formula & method & Néel temperature [K] \\
\hline
MnAu2 (nonconical helix below this) & experiment & 363 \\
Cr99V1 & experiment & 210 \\